Values from experiment

CaCO3 (R-3c, calcite, Hill average of single-crystal stiffnesses, 298 K) | measured | shear modulus 32 GPa